Values from experiment

| compound | spontaneous polarisation [μC/cm²], measured |
|---|---|
| KNbO3 (tetragonal, along c, 543 K) | 37 |
| BaTiO3 (tetragonal (4mm), along c, 298 K) | 26 |
| FeVO4 (P-1, polycrystal, maximum, polycrystalline sample, spin-spiral induced) | 0.001 |
| K4Fe(CN)6(H2O)3 (218.5 K) | 1.3 |
| BiFeO3 (remanent, flux-grown, hexagonal indices, along [012], 298 K) | 60 |
| PbZr0.54Ti0.46O3 (film, 350 nm film, high-temperature anneal, switched at 425 kV/cm, 423 K) | 10 |
| RbH2PO4 | 5.6 |
| Bi0.5Na0.5TiO3 (film, remanent polarisation) | 20.9 |
| Pb5Ge3O11 (323 K) | 4.5 |
| Sr2Nb2O7 (298 K) | 9 |
| Ba4.35Na1.65Nb9.65Ti0.35O30 (along c, 298 K) | 34 |
| BiSBr (ferroelectric phase) | 8.5 |
| LiNbO3 (R3c, lithium niobate type, approximate) | 70 |
| K6Li4Nb10O30 (298 K) | 25 |
| CsGeCl3 (perovskite, may be a minimum value from hysteresis loops, 298 K) | 15 |
| NH4HSO4 (200 K) | 0.8 |
| RbH2PO4 (90 K) | 5.6 |
| NaNO2 (140 K) | 10 |
| KNbO3 | 41 |
| BiFeO3 (film, film on SrTiO3 (110), along [110], 298 K) | 80 |
| LiNbO3 (R3c, near-stoichiometric composition) | 62 |
| RbH2PO4 (along c, 90 K) | 5.6 |
| BaTiO3 (tetragonal perovskite, rounded to one digit, along c, 298 K) | 30 |
| Gd2(MoO4)3 (β, 298 K) | 0.185 |
| RbH3(SeO3)2 (73 K) | 0.013 |
| LiNbO3 (ferroelectric, trigonal, along c, 300 K) | 70 |
| PbTiO3 (C4v, along c) | 81 |
| Sr0.9893Ca0.0107TiO3 (rms value derived from birefringence, extrapolated to 0 K, along [110]) | 2.94 |
| LiTaO3 (sample with Curie point 618 C, 523 K) | 45 |
| BaTiO3 (at the Curie temperature, 403 K) | 19 |
| Ca2B6O11(H2O)5 (colemanite, 203 K) | 0.65 |
| Sr0.5Ba0.5Nb2O6 (along polar axis, well below Curie temperature, along c) | 27 |